The bandgap of URuGa is 0 eV, as it is metallic. Ga2.5As1.5Se1.5's bandgap is approximately 1.6 eV.